Laboratory data

Experiments find that ZnSe (300 K) has a hole mobility of 0.002 m²/(V s).
Experiments find that Si (pure, 300 K) has a hole mobility of 0.048 m²/(V s).
Experiment gives InP (pure, 300 K) a hole mobility of 0.015 m²/(V s).
Experiment gives Ge (Fd-3m, diamond, highest value, Hall, 300 K) a hole mobility of 0.18 m²/(V s).
Experiment gives Bi (in the basal plane, 300 K) a hole mobility of 0.77 m²/(V s).
Experiments find that Ge (photoexcited holes under room-temperature background radiation, Cu-doped, donors 2.2e14, acceptors 3.0e15 cm-3, Hall, 8 K) has a hole mobility of 6.6 m²/(V s).
Experiments find that Ge (high purity, 77 K) has a hole mobility of 4.2 m²/(V s).
Experiments find that InP (low field, typical value) has a hole mobility of 0.015 m²/(V s).